Band gap
- GaP0.5As0.5: 2.03 eV
- Ga2GeSnSe6: 1.98 eV